[measured] PbZrO3 (ceramic, at 1 MHz): static permittivity = 200
[measured] LaAlO3 (film, gate dielectric): static permittivity = 25
[measured] Zn2SiO4 (ceramic, willemite, microwave frequency, up to 97% dense, sintered at 1340 C): static permittivity = 6.5
[measured] Si3N4 (ceramic, dense): static permittivity = 7.5